Measured properties

Q: What vacancy migration energy has been measured for Au (for Au)?
A: 0.83 eV.

Q: What vacancy migration energy has been measured for PbF2 (β, for F)?
A: 0.33 eV.

Q: What vacancy migration energy has been measured for CdS (doubly ionised S vacancy, from self-diffusion and Hall data, for S)?
A: 1.3 eV.

Q: What vacancy migration energy has been measured for NaCl (cation vacancy motion enthalpy, for Na)?
A: 0.7 eV.

Task: give the experimental result for SiC (F-43m, 3C, negatively charged vacancy, n-type, 750 C annealing stage, for Si).
Answer: vacancy migration energy 2.2 eV

Q: What vacancy migration energy has been measured for Al (Fm-3m, fcc, monovacancy, from mono- and divacancy analysis of self-diffusion)?
A: 0.72 eV.

Q: What vacancy migration energy has been measured for KCl (anion vacancy, for Cl)?
A: 0.89 eV.

Q: What vacancy migration energy has been measured for NaCl (for Cl)?
A: 1 eV.

Q: What vacancy migration energy has been measured for NaCl (for Na)?
A: 0.71 eV.

Task: give the experimental result for Na (bcc).
Answer: vacancy migration energy 0.04 eV

Q: What vacancy migration energy has been measured for KI (cation migration, for K)?
A: 0.72 eV.

Task: give the experimental result for NaI (for Na, 385 to 900 K).
Answer: vacancy migration energy 0.45 eV

Q: What vacancy migration energy has been measured for LiF (for Li)?
A: 0.71 eV.

Task: give the experimental result for KCl (for K).
Answer: vacancy migration energy 0.74 eV

Q: What vacancy migration energy has been measured for Si (monovacancy, low-temperature form, after irradiation)?
A: 0.33 eV.

Q: What vacancy migration energy has been measured for RbCl (less certain value, for Rb)?
A: 0.54 eV.